| compound | band gap [eV], measured |
|---|---|
| CuGaSe2 (chalcopyrite, direct) | 1.67 |